Experimental results

PbTe (Fm-3m, at 1000 nm, rocksalt, 300 K) was studied experimentally, and its refractive index equals 6.2. GaAs (at 632.8 nm, clean unprocessed wafer, apparent value without surface-layer correction, 298 K) was studied experimentally, and its refractive index equals 3.8. Al2SiO5 (P-1, at 589 nm, kyanite, 0.003 Fe per formula unit, greatest principal value) was studied experimentally, and its refractive index equals 1.7. CaO (cubic, 293 K) was studied experimentally, and its refractive index equals 1.8. ThO2 (film, at 215 nm, 74.3 nm thick film) was studied experimentally, and its refractive index equals 2. As measured, NH4HSO4 (at 589 nm) is found to have a refractive index of 1.5. Na5P3O10(H2O)6 (at 589 nm, middle principal value) was studied experimentally, and its refractive index equals 1.4. NH4Al(SO4)2(H2O)12 (at 718 nm, alum, 288 to 294 K) was studied experimentally, and its refractive index equals 1.5. As measured, Fe7Si8O22(OH)2 (C2/m, at 589 nm, grunerite, least principal value) is found to have a refractive index of 1.7. As measured, BaF2 (infrared window material) is found to have a refractive index of 1.4. As measured, K2Zn(CN)4 (at 535 nm) is found to have a refractive index of 1.4. As measured, Ca4Si3O9(OH)2 (P-1, at 589 nm, foshagite, least principal value) is found to have a refractive index of 1.6. Al6Si2O13 (Pbam, at 589 nm, mullite, greatest principal value) was studied experimentally, and its refractive index equals 1.7. K2SO4 (visible light) was studied experimentally, and its refractive index equals 1.5. LiF (film, approximate) was studied experimentally, and its refractive index equals 1.4. As measured, Pb2CO3Cl2 (phosgenite, orange light, relative to air, in the basal plane) is found to have a refractive index of 2.1.